In2O3 (298 K) | measured | formation enthalpy -907.1 kJ/mol
NaNO3 (298 K) | measured | formation enthalpy -468 kJ/mol
MgH2 (298 K) | measured | formation enthalpy -75 kJ/mol
PH4Br (cubic, 298 K) | measured | formation enthalpy -128 kJ/mol